## IrSb3 (skutterudite, approximate)
Lab-measured results
thermal conductivity: 16 W/(m K)

## TiB2 (ceramic)
Lab-measured results
thermal conductivity: 110 W/(m K)